- TbNiAl2 (Cmcm, polycrystal, MgCuAl2 type, Curie-Weiss fit above 50 K): Curie-Weiss temperature (measured) -6 K
- Gd5Si1.72Ge2.28 (monoclinic): Curie-Weiss temperature (measured) 211 K
- CeB6 (Pm-3m, CaB6 type): Curie-Weiss temperature (measured) -62 K
- Rb2NaPdF6: Curie-Weiss temperature (measured) -10 K